Experimental results

compound	optical gap (experimental) [eV]
NiP2 (monoclinic, optical absorption, 298 K)	0.73
BiSBr (light polarised E perpendicular to c, in the basal plane)	1.97
NiO	4.0
NiS2 (Pa-3, pyrite)	0.27
Si0.964H0.036 (film, E04 (energy where absorption is 10^4 cm-1), hydrogenated microcrystalline film, grains about 6 nm, optical transmission, 298 K)	2.1
CdS (film, cubic, layer in ZnSe/CdS bilayer, optical transmission)	2.48
TiO2 (I41/amd, powder, anatase, indirect, sol-gel powder, 29.7 m2/g surface area, diffuse reflectance Tauc plot)	3.02
TiO2 (I41/amd, powder, anatase, doped with 0.9% V, diffuse reflectance)	2.4
Cu2O (film, 2 wt% Co-doped, SILAR-grown)	2.12
InN (film, 8e+18 carriers per cm³, MBE-grown, raised by high background electron density (Burstein-Moss), optical absorption/reflectance)	0.7
Pr0.6Ca0.4MnO3 (charge-ordered state, linear extrapolation of onset, optical conductivity onset, along c, 10 K)	0.18
RuP2 (approximate, sintered sample, diffuse reflectance, 298 K)	1.0